| formula | optical gap [eV], measured |
|---|---|
| MoO3 (powder, α, orthorhombic, nanoplates 200-300 nm thick, approximate value, diffuse reflectance spectroscopy) | 2.95 |
| RhP2 (direct, approximate, 300 K) | 1.0 |
| ZnO (film, electrodeposited, annealed in air at 500 C, 298 K) | 3.27 |
| SiC (4H, excitation (exciton) gap, 4.2 K) | 3.27 |
| ZnO (powder, absorption edge, in Cu/ZnO catalyst system, diffuse reflectance spectroscopy) | 3.2 |
| CuAlTe2 (300 K) | 2.06 |
| Sb2S3 (stibnite, approximate, absorption onset near 750 nm) | 1.7 |
| CsCuCl3 (P6122, film, hexagonal, direct, UV-Vis Tauc plot, 298 K) | 2.2 |